Values from experiment

In the laboratory, SiC (P63mc, 4H, donor, C site, one of two inequivalent sites, for N) shows a defect level below the conduction band of 0.066 eV. In the laboratory, SiC (P63mc, 6H, donor, deeper of two levels, for P) shows a defect level below the conduction band of 0.135 eV.